formula & method & unit cell \\
\hline
Ca2FeAlO5 (brownmillerite) & experiment & a = 5.58 Å, b = 14.6 Å, c = 5.37 Å \\
Ca (Fm-3m, ccp, 291 K) & experiment & a = 5.58 Å \\
CoMgTiO4 (Fd-3m, spinel) & experiment & a = 8.45 Å \\
TiFeH (orthorhombic hydride) & experiment & a = 2.98 Å, b = 4.55 Å, c = 4.42 Å \\